[lab-measured] SrBr2(H2O)6 (hexagonal, 298 K): density = 2.386 g/cm³
[lab-measured] La2Se3 (cubic, theoretical density): density = 6.15 g/cm³
[lab-measured] BaZnSnS4 (orthorhombic, directly measured, not X-ray): density = 3.84 g/cm³
[lab-measured] MoS2 (molybdenite): density = 4.9 g/cm³
[lab-measured] LiCl (80 K): density = 2.1277 g/cm³
[lab-measured] TaAl3: density = 6.92 g/cm³
[lab-measured] CaTiSiO5 (titanite, mineral specific gravity): density = 3.5 g/cm³
[lab-measured] S (R-3, rhombohedral, S6 rings, 298 K): density = 2.2092 g/cm³
[lab-measured] SiC (ceramic, hot-pressed with additive, <1% porosity, 298 K): density = 3.2 g/cm³
[lab-measured] LiAlSi2O6 (β-spodumene (keatite type), given as specific gravity): density = 2.4 g/cm³
[lab-measured] CaSO4(H2O)2 (gypsum, directly observed density): density = 2.32 g/cm³
[lab-measured] Ca1.5Mn0.5SiO3(OH)2 (Pbca, poldervaartite, calculated from unit cell): density = 2.9 g/cm³